Experimental results

Q: What density has been measured for ZnS (sphalerite, 298 K)?
A: 4 g/cm³.